{"formula": "Nb2Be17 (hexagonal, 293 to 1700 K)", "source": "measured", "linear thermal expansion coefficient [10⁻⁶/K]": 15.8}
{"formula": "La0.84Sr0.16Mn0.6Fe0.4O3", "source": "measured", "linear thermal expansion coefficient [10⁻⁶/K]": 11.55}